Reported measurements

Researchers measured Gd (to 6 neighbours in adjacent layers, for Gd-Gd, 298 K) and found that its bond length is 3.572 Å.

When Tc (to 6 neighbours in same close-packed layer, for Tc-Tc, 298 K) is measured, the bond length is 2.738 Å.

When MoP2 (MoP2 type (oC12), for P-P) is measured, the bond length is 2.17 Å.

Researchers measured NiB (Cmcm, orthorhombic, CrB type, for Ni-Ni) and found that its bond length is 2.584 Å.

Researchers measured Pr (α, hexagonal, for Pr-Pr, 298 K) and found that its bond length is 3.64 Å.

When CsH3(SeO3)2 (phase I, Se(2)-O(6), for Se-O, 298 K) is measured, the bond length is 1.683 Å.

Researchers measured Tl0.33TaSe2 (for Ta-Se) and found that its bond length is 2.603 Å.

When Mg(OH)2 (P-3m1, brucite, for O-H) is measured, the bond length is 0.958 Å.

Researchers measured Ag3PO4 (cubic, shorter of two Ag-O distances, for Ag-O) and found that its bond length is 2.345 Å.

Researchers measured H2O (ice Ih, apparent, disordered H, corrected for thermal motion, bond oblique to c, for O-H, 223 K) and found that its bond length is 1.004 Å.

When PbZrO3 (orthorhombic antiferroelectric perovskite, shortest Pb-O distance, for Pb-O) is measured, the bond length is 2.53 Å.

When AgO (monoclinic, Ag(III)-O, square planar bonds, for Ag-O) is measured, the bond length is 2.03 Å.